Experimental results

composition, source, shear modulus [GPa]
Si (along [110]), measured, 61.7
Pd (1273 K), measured, 27.36
"CaB2Si2O8 (danburite, isotropic aggregate value, 298 K)", measured, 64.2
ZrB2, measured, 221.2
Pu (monoclinic), measured, 43.7
Bi (R-3m), measured, 12.7
Au, measured, 28.4
"CaMgSi2O6 (C2/c, diopside)", measured, 63.7
MgF2 (polycrystal), measured, 54.5
"Al (fcc, torsion modulus about this axis, computed from single-crystal elastic constants, along [100])", measured, 28.3
"BeB2 (ceramic, contains small amount of Be2B, density 2.25 g/cm3)", measured, 154
"H2O (hexagonal ice, Hill average from single-crystal elastic constants, 257 K)", measured, 3.53